Laboratory data

compound & method & unit cell \\
\hline
Sr27Re5N28 (cubic) & experiment & a = 5.25 Å \\
BaSnF4 (powder, tetragonal, precipitated and leached in water, crystallites about 14 by 46 nm) & experiment & a = 4.344 Å, c = 11.232 Å \\